Experimental results

## Bi (rhombohedral, 298 K)
Experimental results
density: 9808 kg/m³